Researchers measured KPb(UO2)7O5(OH)7(H2O)8 (P21/c, at 589 nm, gauthierite, least principal value) and found that its refractive index is 1.8.